As measured, K4.05Cs1.95Dy4(SO4)9(H2O)2 is found to have a unit cell of a = 8.998 Å, b = 18.256 Å, c = 21.232 Å.